Measured properties

As measured, Zr0.92Y0.16O2.08 (Fm-3m, fluorite) is found to have a density of 6 g/cm³.
As measured, Ca3Fe2(SiO4)3 (Ia-3d, andradite (garnet)) is found to have a density of 3.9 g/cm³.